Experimental results

formula & method & hole mobility [cm²/(V s)] \\
\hline
Cu25.45In8.51Ga15.43Se50.61 (I-42d, film, 4.9e+16 carriers per cm³, chalcopyrite, p-type polycrystalline film, 0.5 um grains, annealed under Se vapour) & experiment & 38.2 \\